{"formula": "EuO", "source": "measured", "density [g/cm³]": 8.16}